Experiment gives HfCl a unit cell of a = 3.37 Å.
Experiment gives TlBa2CaCu2O7 (Tl-1212, nominal formula, Tl:Ba:Ca:Cu = 0.245:0.415:0.170:0.415) a unit cell of a = 3.857 Å, c = 12.754 Å.